Reported measurements

K0.475Na0.475Li0.05Nb0.95Ta0.05O3 (ceramic, 298 K) | experimental | static permittivity 570